formula	linear thermal expansion coefficient (experimental) [10⁻⁶/K]
Re (hcp)	6.2
BeO (ceramic, typical substrate value)	7.5
Ti2AlN	8.8
PbTiO3 (tetragonal perovskite, along a)	16.1
Yb (polycrystal, 10 K)	1.285
Sc2(WO4)3 (film, orthorhombic, average, laser-deposited film annealed at 1000 C, 298 to 873 K)	-7.17
KI (cubic, 293 K)	40.2
Mg0.9Fe0.1SiO3 (perovskite, along c, 250 to 373 K)	5.4
MgF2 (P42/mnm, rutile, mean, one-third of volume expansion)	11
Ir (298 K)	6.4
Fe (α, bcc, 273 to 373 K)	12
Pu (polycrystal, face-centred orthorhombic, 550 K)	34.6